As measured, SiC (ceramic, alpha, sintered, 298 K) is found to have a Young's modulus of 406 GPa. As measured, Pt0.678Rh0.322 (20 wt% Rh, 1073 K) is found to have a Young's modulus of 201 GPa.